Values from experiment

- Al8FeMg3Si6 (hP18, for Fe-Si): bond length (experimental) 2.42 Å
- Al9Mn3Si (P63/mmc, β (hP26), for Mn-Al): bond length (experimental) 2.42 Å